Laboratory data

Ca3SiO5 (hexagonal) was studied experimentally, and its density equals 3.224 g/cm³.